| Compound | Energy gap (eV) |
|---|---|
| AuTh2 | 0 |
| B2Ir3Th | 0 |